{"formula": "InSb (5.4e+15 carriers per cm³, n-type, Hall, 77 K)", "source": "lab-measured", "electron mobility [cm²/(V s)]": 207000}
{"formula": "InP (7.1e+18 carriers per cm³, n-type, Sn-doped, 300 K)", "source": "lab-measured", "electron mobility [cm²/(V s)]": 1210}
{"formula": "GaAs (film, 6.5e+17 carriers per cm³, heteroepitaxial film on (0001) sapphire)", "source": "lab-measured", "electron mobility [cm²/(V s)]": 2480}
{"formula": "ZnAs2 (P21/c, monoclinic)", "source": "lab-measured", "electron mobility [cm²/(V s)]": 500}
{"formula": "CdTe (film, 1.5e+13 carriers per cm³, undoped n-type MBE layer on (100)GaAs, 77 K)", "source": "lab-measured", "electron mobility [cm²/(V s)]": 1500}
{"formula": "SiC (α, pure material, phonon-limited, 300 K)", "source": "lab-measured", "electron mobility [cm²/(V s)]": 400}
{"formula": "TiC0.928 (Hall, 298 K)", "source": "lab-measured", "electron mobility [cm²/(V s)]": 8.96}
{"formula": "Ge (pure, 298 K)", "source": "lab-measured", "electron mobility [cm²/(V s)]": 3800}
{"formula": "CdS (film, vacuum evaporated, substrate at 150 °C, Hall, 77 K)", "source": "lab-measured", "electron mobility [cm²/(V s)]": 125}
{"formula": "Ga2O3 (C2/m, 1e+18 carriers per cm³, β, undoped, Verneuil-grown, Hall, 298 K)", "source": "lab-measured", "electron mobility [cm²/(V s)]": 80}
{"formula": "InP (representative value, 298 K)", "source": "lab-measured", "electron mobility [cm²/(V s)]": 4500}
{"formula": "ZnO (298 K)", "source": "lab-measured", "electron mobility [cm²/(V s)]": 180}